According to lab measurements, LiF (Li 1s, for Li) has a core-level binding energy of 56.4 eV.
According to lab measurements, Fe2O3 (film, α, 2p1/2, nanorod film lightly doped with Sn and Zr, for Fe) has a core-level binding energy of 724.9 eV.
In the laboratory, BaSO4 (4s, for Ba) shows a core-level binding energy of 253 eV.
In the laboratory, CeO2 (powder, fluorite, O 1s, O2-adsorbed sample, for O) shows a core-level binding energy of 529.1 eV.
In the laboratory, W (4s, for W) shows a core-level binding energy of 592 eV.
In the laboratory, Ga (2p3/2, relative to Fermi level, for Ga) shows a core-level binding energy of 1116.4 eV.
According to lab measurements, RbI (3d5/2, for Rb) has a core-level binding energy of 110 eV.
According to lab measurements, TaC (4f5/2, for Ta) has a core-level binding energy of 25.53 eV.
According to lab measurements, Ti0.97V0.03O2 (film, 2p3/2, oxygen-deficient film, resistivity 1e4 ohm cm, for V) has a core-level binding energy of 516.3 eV.
In the laboratory, Mn2Bi2Te5 (4f7/2, for Bi) shows a core-level binding energy of 157.72 eV.
According to lab measurements, Ta2O5 (film, 4f7/2, surface oxide on Ta film, for Ta) has a core-level binding energy of 26.2 eV.
In the laboratory, SiO2 (Si 2p, for Si) shows a core-level binding energy of 103.8 eV.
In the laboratory, LaFeO3 (powder, 2p3/2, discharged electrode, for Fe) shows a core-level binding energy of 710.8 eV.
According to lab measurements, Y2O3 (film, Y 3d3/2, C 1s reference at 285 eV, for Y) has a core-level binding energy of 158.3 eV.
According to lab measurements, CuIn(Se0.5S0.5)2 (film, 2s, for S) has a core-level binding energy of 226 eV.
According to lab measurements, CaCu3Ti3.998Al0.001Nb0.001O12 (ceramic, 2p3/2, Ti3+ component of peak fit, for Ti) has a core-level binding energy of 457.74 eV.
In the laboratory, Lu(OH)3 (film, O 1s, thin surface hydroxide layer on Lu2O3, for O) shows a core-level binding energy of 532.3 eV.
In the laboratory, KCl (3s, for Cl) shows a core-level binding energy of 16.3 eV.
In the laboratory, Al2O3 (1s, approximate, C 1s = 284.6 eV reference, for O) shows a core-level binding energy of 531.5 eV.
According to lab measurements, KAlSi3O8 (P-1, microcline, 2p, natural mineral, for Al) has a core-level binding energy of 74.5 eV.
In the laboratory, Cu2O (2p3/2, for Cu) shows a core-level binding energy of 932.8 eV.
According to lab measurements, Ta (5s1/2, for Ta) has a core-level binding energy of 68 eV.
In the laboratory, CdTeO3 (powder, 3d5/2, for Cd, 300 K) shows a core-level binding energy of 405 eV.
In the laboratory, VO2 (film, O 1s, epitaxial layer on TiO2(110), for O) shows a core-level binding energy of 530.4 eV.
According to lab measurements, Sr (3p1/2, for Sr) has a core-level binding energy of 280 eV.
In the laboratory, Sn2S3 (3d5/2, lower-energy of two Sn components, for Sn) shows a core-level binding energy of 485.82 eV.
According to lab measurements, Na (1s, relative to vacuum level (work function added), for Na) has a core-level binding energy of 1074 eV.
According to lab measurements, Ni (2p3/2, for Ni, 298 K) has a core-level binding energy of 852.7 eV.
According to lab measurements, FeOOH (amorphous, film, 1s, hydroxyl OH, for O) has a core-level binding energy of 531 eV.
In the laboratory, Te (4s1/2, for Te) shows a core-level binding energy of 169 eV.
According to lab measurements, Sm (4s, multiplet split, for Sm) has a core-level binding energy of 347.2 eV.
According to lab measurements, Fe3O4 (powder, O 1s, lattice oxygen, commercial powder, surface partly oxidised, for O) has a core-level binding energy of 529.7 eV.